Laboratory data

Be (hcp) by measurement -> thermal conductivity 216 W/(m K)
Sn0.8Sb0.2Se (polycrystal, total, nanostructured arc-melted pellet, 298 K) by measurement -> thermal conductivity 0.7 W/(m K)
Th (1200 K) by measurement -> thermal conductivity 59 W/(m K)
MgO (Fm-3m, periclase, 300 K) by measurement -> thermal conductivity 60 W/(m K)
Cu (973 K) by measurement -> thermal conductivity 359 W/(m K)
Al2O3 (ceramic, substrate ceramic, density 3.76 g/cm3) by measurement -> thermal conductivity 24 W/(m K)
C (graphite, oriented graphite, low-conductivity direction, along c) by measurement -> thermal conductivity 11 W/(m K)
Al64Cu20Co15Si1 (decagonal quasicrystal, in quasiperiodic plane, in the basal plane, 298 K) by measurement -> thermal conductivity 1.8 W/(m K)
Al2O3 (sapphire, synthetic, 100 K) by measurement -> thermal conductivity 450 W/(m K)
SiC (ceramic, pressureless sintered, 293 K) by measurement -> thermal conductivity 110 W/(m K)
BeO (ceramic, 99.5% BeO commercial dense ceramic, density 2.88 g/cm3, 298 K) by measurement -> thermal conductivity 230 W/(m K)
Zn (polycrystal, 80 K) by measurement -> thermal conductivity 130 W/(m K)